{"formula": "Tl2Ba2CaCu2O8 (polycrystal, Tl-2212, in multiphase sample, annealed 800 C in air)", "source": "measured", "unit cell": "a = 3.868 Å, c = 29.35 Å"}
{"formula": "LiCoO2 (powder, cathode from discharged cell, before storage)", "source": "measured", "unit cell": "a = 2.816 Å, c = 14.016 Å"}
{"formula": "CaMoO4 (I41/a, H0_4)", "source": "measured", "unit cell": "a = 5.24 Å, c = 11.46 Å"}
{"formula": "Re (293 K)", "source": "measured", "unit cell": "a = 2.76 Å, c = 4.458 Å"}
{"formula": "MnVO3 (orthorhombic perovskite (phase II), high-pressure phase, formed above 45 kbar)", "source": "measured", "unit cell": "a = 5.106 Å, b = 5.265 Å, c = 7.387 Å"}
{"formula": "Ti (bcc, high-temperature phase, above 882 C)", "source": "measured", "unit cell": "a = 3.32 Å"}
{"formula": "Fe2Nb (P63/mmc, MgZn2 type, inclusions in sintered Nd-Fe-B magnet)", "source": "measured", "unit cell": "a = 4.82 Å, c = 7.87 Å"}
{"formula": "Os2Si3 (orthorhombic, Pbcn setting)", "source": "measured", "unit cell": "a = 11.124 Å, b = 8.932 Å, c = 5.57 Å"}
{"formula": "Rb (bcc)", "source": "measured", "unit cell": "a = 5.6 Å"}
{"formula": "Na3BiO4 (α, monoclinic)", "source": "measured", "unit cell": "a = 5.87 Å, b = 6.69 Å, c = 5.65 Å"}
{"formula": "RhAsSe (pyrite-type derivative, 298 K)", "source": "measured", "unit cell": "a = 5.934 Å"}
{"formula": "AgGaGe4Se10 (orthorhombic)", "source": "measured", "unit cell": "c = 7.138 Å"}
{"formula": "B6O (rhombohedral, hexagonal axes)", "source": "measured", "unit cell": "a = 5.37 Å, c = 12.31 Å"}
{"formula": "NiO (cubic)", "source": "measured", "unit cell": "a = 4.177 Å"}
{"formula": "Hg2Zn2F6S (Fd-3m, pyrochlore)", "source": "measured", "unit cell": "a = 10.78 Å"}
{"formula": "UMo6Se8 (R-3, rhombohedral, hexagonal axes)", "source": "measured", "unit cell": "a = 9.36 Å, c = 11.82 Å"}